Measured properties

HfO2 | measured | melting point 2790 °C
CaF2 | measured | melting point 1423 °C
Pb(ReO4)2 | measured | melting point 562 °C
CsI | measured | melting point 627 °C
NaOH(H2O) | measured | melting point 58 °C
NdS2 | measured | melting point 1760 °C
MgAl2O4 (Ti-doped) | measured | melting point 2105 °C
Pr | measured | melting point 934 °C
Be(NO3)2(H2O)4 | measured | melting point 60 °C
B4H10 (P21/c) | measured | melting point -120 °C
PF(NCO)2 | measured | melting point -55 °C
CuI | measured | melting point 589 °C
PbO (massicot) | measured | melting point 886 °C
Cs3DyI6 | measured | melting point 715 °C
KHSO4 (orthorhombic) | measured | melting point 214 °C
TlCl (Pm-3m, CsCl type) | measured | melting point 431 °C
CsPbI3 | measured | melting point 481 °C
GaAs (zincblende) | measured | melting point 1238 °C
Ni5P4 (incongruent (peritectic), approximate) | measured | melting point 850 °C
P (α-white) | measured | melting point 44.15 °C
Po (β) | measured | melting point 254 °C
Ba2Ga5As5 (incongruent, approximate) | measured | melting point 960 °C
CaMgSi2O6 (C2/c, diopside, synthetic) | measured | melting point 1395 °C
Pt3Si (γ, incongruent, approximate) | measured | melting point 870 °C
B4C (average value) | measured | melting point 2450 °C
MgAl2O4 | measured | melting point 2135 °C
Na2CrO4(H2O)10 (monoclinic) | measured | melting point 19.92 °C
Ga2U | measured | melting point 1355 °C
Er2Si2O7 | measured | melting point 1800 °C
Zn(NO3)2(H2O)6 (hydrate loses water, 6 to 4) | measured | melting point 36.4 °C
Mg (powder, onset on heating, 99.8% Mg) | measured | melting point 644.76 °C
B(OH)3 | measured | melting point 171 °C